Laboratory data

ZnO (O 1s, average of database entries, for O) | experimental | core-level binding energy 530.4 eV
Cu(NO3)2 (Cu 2p3/2, for Cu) | experimental | core-level binding energy 937 eV
MoO3 (O 1s, referenced to adventitious C 1s at 284.6 eV, for O) | experimental | core-level binding energy 530.4 eV
Sm (3p3/2 (M3), relative to Fermi level, for Sm) | experimental | core-level binding energy 1422 eV
Pd (3p1/2, for Pd) | experimental | core-level binding energy 559.7 eV
Sr (M1 (3s), for Sr) | experimental | core-level binding energy 358 eV
Ba (M3, for Ba) | experimental | core-level binding energy 1063 eV
Dy2O3 (4p1/2, for Dy) | experimental | core-level binding energy 332 eV
LaGaBi2 (4f7/2, for Bi) | experimental | core-level binding energy 156.6 eV
Ti0.956V0.044 (α, 2p3/2, oxide layer removed, for Ti) | experimental | core-level binding energy 453.9 eV
La (5p1/2, for La) | experimental | core-level binding energy 19.3 eV
Cu0.6Pd0.4 (3s1/2, for Cu) | experimental | core-level binding energy 121.4 eV